Si (p-type, no interlayer, with Ni) | experimental | Schottky barrier for holes 0.56 eV
C (Fd-3m, (001) face, diamond, hydrogen-terminated surface, with Fe) | experimental | Schottky barrier for holes 0.54 eV
Si (p-type; thin platinum silicide layer forms at interface, with Pt) | experimental | Schottky barrier for holes 0.25 eV
BN (with Au, 300 K) | experimental | Schottky barrier for holes 3.1 eV
Si (with PtSi) | experimental | Schottky barrier for holes 0.24 eV
CdTe (with Pt) | experimental | Schottky barrier for holes 1.03 eV
CdTe (p-type, with Au) | experimental | Schottky barrier for holes 0.78 eV
GaAs (vacuum cleaved, with Al, 300 K) | experimental | Schottky barrier for holes 0.63 eV
GaAs (interface Fermi level relative to valence-band maximum, with Au) | experimental | Schottky barrier for holes 0.52 eV
Si ((100) face, 3.6e+16 carriers per cm³, p-type, epitaxial NiSi2, facet bars on ~10% of interface area, with NiSi2) | experimental | Schottky barrier for holes 0.74 eV
C (Fd-3m, diamond, p-type, with Au) | experimental | Schottky barrier for holes 1.73 eV
CdTe ((100) face, as-deposited electroless contact, HNO3-HCl-tartaric acid etch, with Au) | experimental | Schottky barrier for holes 0.3 eV
InAs ((110) face, p-type, atomically clean surface, with Au, 77 K) | experimental | Schottky barrier for holes 0.47 eV
Si (p-type, 1e14 cm-3 doping, evaporated metal, with Al) | experimental | Schottky barrier for holes 0.81 eV
GaAs ((110) face, p-type, chemically etched surface, with Ni, 300 K) | experimental | Schottky barrier for holes 0.58 eV
SiC (P63mc, (0001) face, 6H, p-type, with Au) | experimental | Schottky barrier for holes 1.43 eV
GaAs ((100) face, p-type, with Fe) | experimental | Schottky barrier for holes 0.6 eV
Si ((111) face, p-type, 7x7 surface, Pb adlayer deposited at room temperature, with Pb, 298 K) | experimental | Schottky barrier for holes 0.25 eV
Si (p+ Si contact, with Ti) | experimental | Schottky barrier for holes 0.61 eV
GaAs (excess group-V element expected at interface, with Au) | experimental | Schottky barrier for holes 0.5 eV